Laboratory data

| composition | linear thermal expansion coefficient [10⁻⁶/K], experimental |
|---|---|
| BaFe12O19 (ceramic, sintered magnet, 296 K) | 10 |
| Lu2O3 (Ia-3, C-type rare earth, approximate, common value for several rare-earth oxides, 933 to 1803 K) | 9.4 |
| KI (473 K) | 46.7 |
| Y2W3O12 (along c, 473 to 1073 K) | -6.68 |
| TiN (293 to 2473 K) | 9.1 |
| Tc (P63/mmc, hcp, 298 K) | 8.2 |
| Nb (1273 K) | 9.29 |
| SiO2 (low quartz, along c, 473 to 773 K) | 14 |
| Au (polycrystal, 273 to 673 K) | 14.9 |
| BeO (mean up to 100 C) | 5.7 |
| MnO (manganosite, 298 K) | 13.2 |
| Ho2O3 (approximate, one value for several rare-earth oxides, 933 to 1803 K) | 9.4 |
| TaSi2 (hexagonal, in the basal plane, 293 to 1273 K) | 8.9 |
| Al (polycrystal, recrystallised wire, 283 to 333 K) | 22.9 |
| Ru (in the basal plane, 600 K) | 6.45 |
| CaWO4 (tetragonal, along c) | 18.7 |
| WSi2 (tetragonal) | 6.5 |
| W (180 K) | 3.9 |
| LiLuF4 (I41/a, in the basal plane) | 13.6 |
| Ce2S3 (along c, 300 K) | 13.2 |
| ZnS (multispectral grade, 473 K) | 7.5 |
| Sb (rhombohedral, in the basal plane, 273 to 833 K) | 8.4 |
| Al6Si2O13 (mullite, sintered mullite, along c) | 5.8 |
| W (bcc) | 4.4 |